Table 2. Band gap of some solids
Material	E_g (eV)
Li2CdGeSe4	2.5
Li2ZnSnSe4	2.0